When RbIO3 (R3m) is measured, the unit cell is a = 6.413 Å, c = 7.892 Å.
Researchers measured Cd3Ce (Fm-3m, Fe3Al type (D0_3)) and found that its unit cell is a = 7.228 Å.
Researchers measured Na2.5Zr2P1.5Si1.5O12 (powder, rhombohedral) and found that its unit cell is a = 8.9 Å.
Researchers measured HgIn2Se4 (tetragonal) and found that its unit cell is a = 5.77 Å.
When PbS (galena) is measured, the unit cell is a = 5.92 Å.
When Zn (P63/mmc, hcp) is measured, the unit cell is a = 2.665 Å, c = 4.947 Å.
Researchers measured Pb(Sc0.5Ta0.5)O3 and found that its unit cell is a = 4.072 Å.
When (Mg0.84Fe0.16)2Al12(Al0.79Fe0.21)2Si4B2(B0.77Al0.23)2O37 (werdingite, triclinic, alpha 110.45, beta 110.85, gamma 84.66 deg) is measured, the unit cell is a = 7.995 Å, b = 8.152 Å, c = 11.406 Å.